When Na3MgCl(CO3)2 (Fd-3, northupite) is measured, the unit cell is a = 14.16 Å.
Researchers measured CaV6O16(H2O)3 (metahewettite) and found that its unit cell is a = 12.2 Å, b = 3.62 Å, c = 7.82 Å.
When V4O9 (orthorhombic, Z = 8 cell, 298 K) is measured, the unit cell is a = 8.235 Å, b = 10.32 Å, c = 16.47 Å.
Researchers measured WN (hexagonal) and found that its unit cell is a = 2.893 Å, c = 2.826 Å.